Measured properties

Researchers measured Rh2CoSn (Sn site, for Sn, 293 K) and found that its hyperfine field is 42 kOe.
Researchers measured Fe3O4 (magnetite, B site Fe3+, second component, for Fe, 82 K) and found that its hyperfine field is 516 kOe.
Researchers measured Tm3Fe5O12 (garnet, octahedral site, for Fe, 303 K) and found that its hyperfine field is 485 kOe.
When Fe3O4 (tetrahedral Fe3+ site, for Fe, 298 K) is measured, the hyperfine field is 493 kOe.
When Fe2O3 (α, Fe3+, for Fe, 298 K) is measured, the hyperfine field is 520 kOe.
When Rh2FeSn (Heusler, for Sn, 88 K) is measured, the hyperfine field is 59 kOe.
When Fe2O3 (R-3c, hematite, extremely thin surface layer on ferrihydrite, field reduced from bulk, for Fe, 298 K) is measured, the hyperfine field is 513 kOe.
When Gd2Fe17 (for Gd, 4.2 K) is measured, the hyperfine field is 210 kOe.
When Fe0.804Ni0.196 (α2 martensite, phase in Chinga meteorite, for Fe, 295 K) is measured, the hyperfine field is 339 kOe.
When Fe3O4 (tetrahedral site, for Fe, 300 K) is measured, the hyperfine field is 491 kOe.
Researchers measured Cd0.2Fe2.8O4 (Fd-3m, polycrystal, spinel, A (tetrahedral) site, for Fe, 298 K) and found that its hyperfine field is 481 kOe.
Researchers measured Sr2FeMoO6 (polycrystal, tetragonal double perovskite, Fe on ordered site, partly disordered, annealed 1100 C, for Fe, 10 K) and found that its hyperfine field is 466 kOe.
When Y2Co14B (Co site with 9Co, 2Y, 2B neighbours, for Co, 4.2 K) is measured, the hyperfine field is 94 kOe.
Researchers measured Au0.843Fe0.157 (polycrystal, approximate average, subspectrum I, infinite ferromagnetic Fe clusters, as-quenched foil, for Fe, 4.2 K) and found that its hyperfine field is 313 kOe.
When YbFeO3 (orthoferrite, extrapolated to 0 K, for Fe) is measured, the hyperfine field is 546 kOe.
Researchers measured FeOOH (β, for Fe, 80 K) and found that its hyperfine field is 476 kOe.